Measured properties

Task: give the experimental result for Ni ((111) face, approximate value, for H2).
Answer: heat of adsorption 95 kJ/mol

Q: What heat of adsorption has been measured for Pt ((111) face, initial heat, low coverage, for H2)?
A: 75 kJ/mol.

Q: What heat of adsorption has been measured for ZrO2 (powder, linear CO on Lewis sites, 2203 cm-1 band, for CO)?
A: 36 kJ/mol.

Q: What heat of adsorption has been measured for Ru ((0001) face, initial heat, low coverage, for CO)?
A: 160 kJ/mol.

Task: give the experimental result for Al2O3 (differential heat near zero coverage, from helium, chromatographic adsorbent, for C2H6).
Answer: heat of adsorption 14.1 kJ/mol

Q: What heat of adsorption has been measured for Ta (polycrystal, low coverage, for O2, 298 K)?
A: 890 kJ/mol.

Q: What heat of adsorption has been measured for W ((111) face, single W adatom binding energy, derived from desorption field, for W)?
A: 580 kJ/mol.

Q: What heat of adsorption has been measured for Ir ((210) face, desorption energy, coverage much below 1, for Xe, 78 to 125 K)?
A: 30.1 kJ/mol.